Values from experiment

In2Se3 (indirect, bulk) by measurement -> band gap 1.3 eV
ZnSe (direct, 298 K) by measurement -> band gap 2.6 eV